Measured properties

| composition | density [g/cm³], measured |
|---|---|
| SrCd0.5U0.5O3 (perovskite, from unit-cell volume) | 6.9 |
| HgS (P3121, cinnabar, calculated from X-ray cell) | 8.2 |
| SeS (273 K) | 3.1 |
| Ag3AsS3 (R3c, proustite, synthetic, specific gravity) | 5.5 |
| AgI (iodyrite, hexagonal, 303 K) | 5.7 |
| Dy2S3 (cubic, theoretical density) | 6.5 |
| Pb4Sb6S13 (robinsonite, triclinic) | 5.7 |
| Mg0.8Fe0.2SiO3 (orthorhombic pyroxene, 298 K) | 3.4 |
| K2S2O3(H2O)0.333 | 2.2 |
| CuSO4(H2O)3 (Cc, bonattite, calculated from unit cell) | 2.7 |
| BaF2 (fluorite) | 4.8 |
| BaSO4 (artificial (blanc fixe), specific gravity) | 4.4 |
| Ag1.55Cu0.45S (cubic, form I, 573 K) | 6.6 |
| MgSiO3 (Pbcn, protoenstatite, 298 K) | 3.1 |
| Mn(UO2)2(PO4)2(H2O)8 (P21/c, lehnerite, from X-ray cell) | 3.7 |
| Ba2NaNb5O15 | 5.4 |
| Zn2GeO4 (hexagonal) | 4.8 |
| FeO(OH) (α (goethite)) | 4.3 |
| SiC (given as specific gravity) | 3.2 |
| CdAl2Se4 (I-4, defect chalcopyrite) | 4.5 |
| As (298 K) | 5.8 |
| CaF2 (Fm-3m, fluorite, initial bulk density of shock-wave sample) | 3.2 |
| HgSe (tiemannite) | 8.3 |
| ZrC (Fm-3m, rock salt, theoretical density) | 6.6 |
| Ca4Mn3(BO3)3(CO3)O3 (P63, gaudefroyite, calculated from cell, Mn-deficient composition) | 3.4 |
| Cu (commercial metal) | 8.9 |
| H2 (solid, solid at melting point) | 0.087 |
| Ti0.27V0.73 (β) | 5.6 |
| Al2O3 (ceramic, typical engineering ceramic) | 4 |
| K2S4O6 (monoclinic) | 2.3 |
| U (Cmcm, A20) | 19 |
| Sc | 3 |